Laboratory data

composition & method & Debye temperature [K] \\
\hline
Ru (hcp, 0 K) & experiment & 600 \\
Co & experiment & 436 \\
Ti0.706V0.294 (Im-3m, β (bcc), from VRH-averaged elastic constants, elastic) & experiment & 328 \\
Ag (calorimetric) & experiment & 225.3 \\